Reported measurements

[measured] Ge (cubic, adiabatic, 298 K): elastic constant C11 = 128 GPa
[measured] InSb (298 K): elastic constant C11 = 68.47 GPa
[measured] MnO (Fm-3m, manganosite, 298 K): elastic constant C11 = 223.5 GPa
[measured] Ta (Im-3m, bcc): elastic constant C11 = 262 GPa
[measured] NaBrO3: elastic constant C11 = 55.6 GPa
[measured] Pb (cubic): elastic constant C11 = 49.5 GPa
[measured] W (Im-3m, bcc): elastic constant C11 = 532.6 GPa
[measured] AgI (α (bcc), 613 K): elastic constant C11 = 14.8 GPa
[measured] Bi12SiO20 (cubic, 298 K): elastic constant C11 = 129.8 GPa
[measured] KF (Fm-3m, rocksalt): elastic constant C11 = 65 GPa
[measured] Ta (adiabatic, 293 K): elastic constant C11 = 267 GPa
[measured] FeS2 (Pa-3, pyrite): elastic constant C11 = 366 GPa
[measured] BaSO4 (barite, 298 K): elastic constant C11 = 86.2 GPa
[measured] NiSO4(H2O)7 (orthorhombic, 298 K): elastic constant C11 = 35.3 GPa
[measured] KCl (Fm-3m, sylvite, 298 K): elastic constant C11 = 40.5 GPa
[measured] LiBr (Fm-3m, B1, adiabatic, 298 K): elastic constant C11 = 39.29 GPa
[measured] NaClO3: elastic constant C11 = 50.9 GPa
[measured] Gd: elastic constant C11 = 67.8 GPa
[measured] Zr (298 K): elastic constant C11 = 143.4 GPa
[measured] Zn (hexagonal, adiabatic, 298 K): elastic constant C11 = 161 GPa
[measured] GeO2 (amorphous, 300 K): elastic constant C11 = 51.54 GPa
[measured] CaMoO4: elastic constant C11 = 144.7 GPa
[measured] Be: elastic constant C11 = 292 GPa
[measured] CuZn: elastic constant C11 = 129 GPa
[measured] NiCr2O4 (Fd-3m, spinel): elastic constant C11 = 252 GPa
[measured] Ni (cubic, zero magnetic field, 298 K): elastic constant C11 = 247 GPa
[measured] Rb (Im-3m, bcc, 298 K): elastic constant C11 = 2.41 GPa
[measured] Mg: elastic constant C11 = 60 GPa
[measured] Ag0.94Pd0.06: elastic constant C11 = 127.7 GPa
[measured] BaF2 (cubic, 195 K): elastic constant C11 = 93.96 GPa
[measured] TiO2 (P42/mnm, rutile, 473 K): elastic constant C11 = 262.3 GPa
[measured] Mn1.62Fe1.38Al2Si3O12 (garnet, 298 K): elastic constant C11 = 308.5 GPa